Reported measurements

compound & method & unit cell \\
\hline
Li2PdO2 (Li2CuO2 type) & experiment & a = 3.75 Å, b = 2.98 Å, c = 9.32 Å \\
HgGa2Te4 (cubic) & experiment & a = 6 Å \\
Li2BaSnS4 (tetragonal) & experiment & a = 6.77 Å, c = 8.19 Å \\
Mn3.1Ge0.9 (I4/mmm, polycrystal, D0_22) & experiment & a = 3.82 Å, c = 7.26 Å \\
PbTiO3 (P4mm, tetragonal perovskite) & experiment & a = 3.9 Å, c = 4.14 Å \\
Cu9Fe9S16 (P-42m, mooihoekite) & experiment & a = 10.58 Å, c = 5.37 Å \\
Fe (Fm-3m, γ, fcc, 1273 K) & experiment & a = 3.65 Å \\
NH4PO3 (IV) & experiment & a = 14.5 Å, b = 4.62 Å, c = 11 Å \\